Measured properties

Experiment gives TiO2 (amorphous, film, 2p3/2, 8 nm ALD film on Si, for Ti) a core-level binding energy of 458.6 eV.

Experiments find that In2O3 (3d3/2, for In) has a core-level binding energy of 452.2 eV.